Laboratory data

As measured, BeAl2O4 (chrysoberyl, 298 K) is found to have a heat capacity of 25 cal/(mol K).

KClO4 (298 K) was studied experimentally, and its heat capacity equals 26.87 cal/(mol K).

Hg2I2 (yellow, 301 K) was studied experimentally, and its heat capacity equals 23.44 cal/(mol K).

Y2(SO4)3(H2O)8 (mean over the temperature range, 273 to 319 K) was studied experimentally, and its heat capacity equals 137.7 cal/(mol K).

Cu2Se (293 K) was studied experimentally, and its heat capacity equals 21.6 cal/(mol K).

CrB2 (298 K) was studied experimentally, and its heat capacity equals 12.809 cal/(mol K).

As measured, ThO2 (mean value over a temperature interval, 298 K) is found to have a heat capacity of 16.1 cal/(mol K).

As measured, Mg3N2 (α, 293 K) is found to have a heat capacity of 24.05 cal/(mol K).